Measured properties

Task: give the experimental result for Si (acceptor, -/0, interstitial, for V).
Answer: defect level below the conduction band 0.16 eV

Q: What defect level below the conduction band has been measured for Si (donor, shallower level, shifts lower with prolonged anneal, for oxygen thermal donor)?
A: 0.07 eV.